compound, source, cohesive energy [kcal/mol]
"ZnBr2 (R-3m, CdCl2 type)", experimental, 162.6
"Be (heat of sublimation at 25 C, 298 K)", experimental, 80
"Ag (enthalpy of sublimation, 0 K)", experimental, 67
"Tl (heat of sublimation to free atoms, 298 K)", experimental, 43.3
Th (heat of formation of gaseous atoms), experimental, 135
Y (300 K), experimental, 98
"C (atomisation enthalpy at 298 K, 298 K)", experimental, 171.7
"B (enthalpy of formation of gaseous atoms at 298 K, 298 K)", experimental, 135